Laboratory data

## CuGeO3 (300 K)
Experimental results
elastic constant C22: 38 GPa

## U (alpha, 293 K)
Experimental results
elastic constant C22: 200 GPa

## CoSO4(H2O)7 (monoclinic, 298 K)
Experimental results
elastic constant C22: 38 GPa

## U (α, adiabatic, 298 K)
Experimental results
elastic constant C22: 199 GPa

## Mg0.845Fe0.152SiO3 (orthorhombic pyroxene, 298 K)
Experimental results
elastic constant C22: 165 GPa

## Mg2SiO4 (α)
Experimental results
elastic constant C22: 191 GPa

## Mg1.86Fe0.14SiO4 (olivine, 298 K)
Experimental results
elastic constant C22: 198 GPa

## NiSO4(H2O)7 (orthorhombic, 298 K)
Experimental results
elastic constant C22: 31 GPa

## Ni2SiO4 (olivine, 298 K)
Experimental results
elastic constant C22: 238 GPa

## La2CuO4 (298 K)
Experimental results
elastic constant C22: 171 GPa

## CaMgSi2O6 (diopside)
Experimental results
elastic constant C22: 180 GPa

## MgSiO3 (enstatite, 298 K)
Experimental results
elastic constant C22: 178 GPa